Pb2P2S6 exhibits a forbidden gap of 2.57 eV.

What is the forbidden gap of PbFe2Te4? It is approximately 0.55 eV.

The conduction band of Pb2As2S5 lies around 1.64 eV above its valence band.

Ga4Pb4GeS12 is known to have a forbidden gap of 2.35 eV.